Experiment gives Rb4Ge2Se6 a unit cell of a = 13.885 Å, b = 7.133 Å, c = 9.984 Å.
Experiment gives SrTiO3 a unit cell of a = 3.907 Å.
Experiment gives ZnO (P63mc, zincite) a unit cell of a = 3.258 Å.
Experiment gives NaH2PO4 a unit cell of a = 6.808 Å, b = 13.491 Å, c = 7.331 Å.
Experiment gives CuCl2(NH3)2 (α, cubic) a unit cell of a = 3.907 Å.
Experiments find that Li2CO3 (zabuyelite) has a unit cell of b = 4.976 Å.
Experiment gives AgDySe2 (orthorhombic, AgErSe2 type) a unit cell of a = 4.2 Å, b = 6.92 Å, c = 13.74 Å.
Experiment gives LiTbS2 (Fm-3m, NaCl type, disordered cations) a unit cell of a = 5.505 Å.
Experiments find that ZrC (Fm-3m, NaCl type) has a unit cell of a = 4.688 Å.
Experiments find that KNdS2 (R-3m, NaFeO2 type) has a unit cell of a = 4.16 Å, c = 21.83 Å.
Experiments find that Sr3PrFe3O10 (I4/mmm, Ruddlesden-Popper n = 3) has a unit cell of a = 3.858 Å, c = 27.961 Å.
Experiment gives CoGa (Pm-3m, B2) a unit cell of a = 2.86 Å.